Experimental results

- V4O(OH)2(PO4)3: monoclinic angle β (measured) 101.94 °
- (NPCl2)8 (monoclinic): monoclinic angle β (measured) 111 °
- LuCl3 (monoclinic, rounded value given for the whole DyCl3-LuCl3 series): monoclinic angle β (measured) 111 °
- CaB2U2O10 (monoclinic): monoclinic angle β (measured) 96.97 °
- Ag1.5Pb22As33.5S72 (argentobaumhauerite, monoclinic): monoclinic angle β (measured) 93.63 °
- Zn3Pb2Te2P2O14 (monoclinic): monoclinic angle β (measured) 90.058 °
- AgPdZr2F11: monoclinic angle β (measured) 115.7 °
- Na3CsP4O12(H2O)3 (monoclinic): monoclinic angle β (measured) 95.24 °
- Na0.33V2O5 (β, 298 K): monoclinic angle β (measured) 109.6 °
- TiS3: monoclinic angle β (measured) 97.3 °
- Na2CrF4 (Na2CuF4 type): monoclinic angle β (measured) 87.2 °
- Ca3V10O28(H2O)17 (pascoite): monoclinic angle β (measured) 93.13 °
- Pb2SO5 (lanarkite): monoclinic angle β (measured) 115.79 °
- Ga4SnSe7 (monoclinic): monoclinic angle β (measured) 106.68 °
- BiPO4 (monoclinic): monoclinic angle β (measured) 104 °
- Ca4(Si2B4O10(OH)6)(B3O4(OH)2)2 (howlite): monoclinic angle β (measured) 104.84 °
- K2CsHo(PO4)2 (monoclinically distorted glaserite type): monoclinic angle β (measured) 90 °
- ZnWO4: monoclinic angle β (measured) 90.63 °
- Ca0.89Sr0.11C2O4(H2O) (powder, whewellite): monoclinic angle β (measured) 109.55 °
- CaNd(CO3)2(OH)(H2O) (calcioancylite-(Nd)): monoclinic angle β (measured) 90.04 °
- Sr2B11O16(OH)5(H2O) (veatchite): monoclinic angle β (measured) 92 °
- Rb2Th(MoO4)3 (monoclinic): monoclinic angle β (measured) 104.05 °
- Rb0.3MoO3: monoclinic angle β (measured) 93.9 °
- Fe(SO4)Cl(H2O)6 (xitieshanite): monoclinic angle β (measured) 111.27 °
- Co3(AsO4)2(H2O)8 (erythrite): monoclinic angle β (measured) 105 °
- PbWO4 (PbWO4-III, monoclinic, high-pressure phase): monoclinic angle β (measured) 90.57 °
- Pb8O2Zn(OH)6(S2O3)4 (redmondite): monoclinic angle β (measured) 101.17 °
- IrAsSb (arsenopyrite, 298 K): monoclinic angle β (measured) 114.2 °
- Ca5(PO4)3Cl (chlorapatite, monoclinic, P2_1/a setting): monoclinic angle β (measured) 120 °
- LiFeSi2O6 (clinopyroxene): monoclinic angle β (measured) 110.15 °
- Pu (β): monoclinic angle β (measured) 92.13 °
- Li2ZnSnSe4 (monoclinic): monoclinic angle β (measured) 90.05 °